Experimental results

[lab-measured] Fe2O3 (γ (maghemite), B-site Fe3+, for Fe, 298 K): hyperfine field = 50.5 T
[lab-measured] Ni0.99Au0.01 (isolated Au impurity in ferromagnetic Ni, for Au, 16 K): hyperfine field = 29 T
[lab-measured] Fe2.983O4 (powder, magnetite, tetrahedral Fe3+ site, cation-deficient, for Fe, 673 K): hyperfine field = 36 T
[lab-measured] CuFeO2 (second of four ferric sublattices, broadened lines, for Fe, 12 K): hyperfine field = 46.3 T
[lab-measured] FeOOH (goethite, weathering product in bulk meteorite sample, for Fe, 300 K): hyperfine field = 38 T
[lab-measured] Fe3O4 (powder, spinel, tetrahedral A site, fine co-precipitated powder, for Fe, 298 K): hyperfine field = 48.3 T
[lab-measured] SrFe12O19 (P63/mmc, powder, magnetoplumbite, 2a site, for Fe, 298 K): hyperfine field = 51.3 T
[lab-measured] Ba(Fe0.77Ru0.23)2As2 (internal field at As site in antiferromagnetic state, for As, 2 K): hyperfine field = 0.7 T